compound, source, bulk modulus [GPa]
"Ti (α, close-packed hexagonal)", experimental, 105.1
"Pb (isothermal, 80 K)", experimental, 47.3
"CaF2 (fluorite, isothermal)", experimental, 81
BaBr2, experimental, 38.6
"Fe (from single-crystal elastic constants, 300 K)", experimental, 166.4
"TiC (Fm-3m, rock-salt)", experimental, 242.2
"CaSO4 (anhydrite, isotropic polycrystalline average)", experimental, 56.1
"Nd (α, dhcp)", experimental, 31.8
"CdF2 (Fm-3m, fluorite, isothermal, 295 K)", experimental, 100.56
"Th (zero-temperature value, 0 K)", experimental, 58.1
"LiI (Fm-3m, rock salt, adiabatic, 295 K)", experimental, 19.16
OsB2, experimental, 365